Experimental results

Q: What formation enthalpy has been measured for ThS2 (orthorhombic, 298 K)?
A: -628 kJ/mol.

Task: give the experimental result for InBr (TlI type).
Answer: formation enthalpy -175 kJ/mol

Task: give the experimental result for InSb (F-43m, zincblende, 298 K).
Answer: formation enthalpy -34 kJ/mol

Task: give the experimental result for In2Se3 (hexagonal).
Answer: formation enthalpy -318 kJ/mol

Task: give the experimental result for FeCl3.
Answer: formation enthalpy -407 kJ/mol

Task: give the experimental result for Ca2SiO4 (β (larnite), 298.15 K).
Answer: formation enthalpy -2260 kJ/mol

Task: give the experimental result for TaS2 (hexagonal, 298 K).
Answer: formation enthalpy -354 kJ/mol

Task: give the experimental result for As2O3 (monoclinic, 298.15 K).
Answer: formation enthalpy -664 kJ/mol

Q: What formation enthalpy has been measured for HgO (298 K)?
A: -91 kJ/mol.

Task: give the experimental result for W2O5.
Answer: formation enthalpy -1420 kJ/mol

Q: What formation enthalpy has been measured for CrN (298 K)?
A: -117 kJ/mol.

Task: give the experimental result for LiSn (ζ).
Answer: formation enthalpy -70 kJ/mol